As2S3 (amorphous, film, spin-coated, UV photo-annealed 2 h, Tauc plot) | lab-measured | optical gap 2.3 eV
GaAs (cubic, direct) | lab-measured | optical gap 1.43 eV
CdS | lab-measured | optical gap 2.47 eV
GaAs (film, 1.6e+20 carriers per cm³, p-type, heavily C-doped, absorption onset with Burstein-Moss shift, photoluminescence excitation) | lab-measured | optical gap 1.52 eV
Sn3O4 (hydrothermally grown microspheres) | lab-measured | optical gap 2.62 eV
V2O5 (E parallel to b, along b) | lab-measured | optical gap 2.36 eV
V2O5 (E parallel to a, along a) | lab-measured | optical gap 2.23 eV
CuInSe2 | lab-measured | optical gap 1.05 eV
KSr4B3O9 (Ama2, powder, diffuse reflectance, 298 K) | lab-measured | optical gap 3.91 eV
CuInSe2 (film, approximate, front region of as-selenized two-phase absorber film, quantum efficiency edge) | lab-measured | optical gap 1.0 eV
GaAs (band edge absorption, 77 K) | lab-measured | optical gap 1.51 eV
Si (P63/mmc, 4H) | lab-measured | optical gap 1.2 eV
In4Sn3O12 (film, 1e+21 carriers per cm³, rough value, sputtered at room temperature, degenerate n-type, optical transmission, 298 K) | lab-measured | optical gap 3.5 eV
Hg0.806Cd0.194Te (n-type, effective donors 2.2e16 cm-3, Burstein-Moss shifted at low temperature, infrared transmission, 300 K) | lab-measured | optical gap 0.16 eV
Si (amorphous, film, hydrogenated a-Si, PECVD, about 1 um thick, Tauc plot) | lab-measured | optical gap 1.75 eV
CdGeAs2 (amorphous, photon energy where absorption coefficient is 100 cm-1, optical absorption, 300 K) | lab-measured | optical gap 0.8 eV
TiO2 (I41/amd, anatase, approximate value) | lab-measured | optical gap 3.2 eV
Ni0.5Zn0.5Fe2O4 (ceramic, direct, sintered at 700 C) | lab-measured | optical gap 2.02 eV
ZnO (film, Al-doped, r.f. magnetron sputtered film) | lab-measured | optical gap 3.29 eV
Se80Te15Bi5 (amorphous, film, Tauc extrapolation) | lab-measured | optical gap 1.24 eV
EuS (fcc, 4f to 5d t2g gap) | lab-measured | optical gap 1.65 eV
EuTe (film, epitaxial film on BaF2(111), optical transmittance) | lab-measured | optical gap 2.26 eV
Al2O3 (amorphous, film, approximate, spray pyrolysis film, mainly amorphous, optical absorption) | lab-measured | optical gap 5.63 eV
ZnO (film, 3.3e+19 carriers per cm³, n-type, Cl-doped, 3.2 at% Cl, Burstein-Moss shifted, optical spectroscopy) | lab-measured | optical gap 3.39 eV